Measured properties

formula & method & bond length [Å] \\
\hline
Fe3O4 (Fd-3m, spinel, octahedral B site, for Fe-O) & experiment & 2.062 \\
VOSO4 (α (tetragonal), one short bond of distorted octahedron, for V-O) & experiment & 1.63 \\
BaH2 (slightly distorted hcp, for Ba-H) & experiment & 2.67 \\
ZnS (F-43m, zincblende, for Zn-S) & experiment & 2.34 \\
CrSb (NiAs type, for Cr-Sb) & experiment & 2.74 \\
(NH4)2Cu(H2O)6(SO4)2 (to H2O, shortest pair of distorted octahedron, for Cu-O) & experiment & 1.96 \\
K2MoO2F4(H2O) (P21/c, for Mo-O) & experiment & 1.71 \\
HI3O8 (I=O in HOIO2 unit, second of two, for I-O) & experiment & 1.81 \\
BaMnF4 (Cmc21, orthorhombic, mean of the MnF6 octahedron, for Mn-F, 298 K) & experiment & 2.098 \\
Sc (P63/mmc, hcp, for Sc-Sc, 298 K) & experiment & 3.25 \\
HgS (β, for Hg-S) & experiment & 2.534 \\
USi (for U-Si) & experiment & 2.98 \\